compound, source, heat of fusion [kJ/mol]
CaCl2, experimental, 28.54
AsF5, experimental, 11.5
"KBr (Fm-3m, B1)", experimental, 24.8
Tl, experimental, 4.2